Cu2FeSn3S8 (spinel, for Cu-S) by measurement -> bond length 2.32 Å
Cr3Si (Pm-3n, A15 (Cr3Si type), for Cr-Si) by measurement -> bond length 2.546 Å
Sr2P2O7 (average over nine O, Sr(2) site, for Sr-O) by measurement -> bond length 2.6794 Å
Cs3Re3Cl12 (mean, 10-coordinated Cs site III, for Cs-Cl) by measurement -> bond length 3.62 Å
Ba3Al3P5 (R-3c, Al1-P2 bond, for Al-P) by measurement -> bond length 2.346 Å
ZrTe3 (P21/m, ZrSe3 type, monoclinic, shortest anion-anion pair, for Te-Te) by measurement -> bond length 2.761 Å
TiS3 (P21/m, ZrSe3 type, variant B, for S-S) by measurement -> bond length 2.04 Å
AlN (Fm-3m, powder, rock-salt (B1), for Al-N) by measurement -> bond length 2.023 Å
MgS (Fm-3m, rock-salt, for Mg-S) by measurement -> bond length 2.6 Å
CuBr (P63mc, wurtzite, for Cu-Br) by measurement -> bond length 2.498 Å
MgSO4(H2O)4 (shortest metal-oxygen distance in octahedron, for Mg-O) by measurement -> bond length 2.053 Å
Ba2BiDyO6 (Fm-3m, ordered perovskite, for Ba-O) by measurement -> bond length 3.035 Å
Cs3Tl2Cl9 (terminal Cl, for Tl-Cl) by measurement -> bond length 2.54 Å
CrCl2(H2O)4 (for Cr-Cl) by measurement -> bond length 2.758 Å
AgCl (for Ag-Cl) by measurement -> bond length 2.775 Å
SiO2 (low quartz (α quartz), for Si-O) by measurement -> bond length 1.61 Å
B4H10 (P21/c, monoclinic, ordered, for B-B, 123 K) by measurement -> bond length 1.75 Å
Eu5Sn3S12 (Pmc21, shortest bond at Eu(2) site, for Eu-S) by measurement -> bond length 2.87 Å
Pd15P2 (R-3, rhombohedral, for Pd-P) by measurement -> bond length 2.24 Å
B5H11 (P21/c, monoclinic, shortest B-B distance in molecule, for B-B) by measurement -> bond length 1.75 Å
Hf (hcp, average of the two near-neighbour distances, for Hf-Hf, 298 K) by measurement -> bond length 3.16 Å
Cu3(PO4)2 (P-1, square-planar Cu site, shorter pair, for Cu-O) by measurement -> bond length 1.924 Å
Ca0.997Mg0.273Fe0.676Mn0.054(CO3)2 (R-3, ankerite, for C-O) by measurement -> bond length 1.2843 Å
Ba3Al2F12 (Pnnm, three shorter terminal Al-F bonds of octahedron, for Al-F) by measurement -> bond length 1.77 Å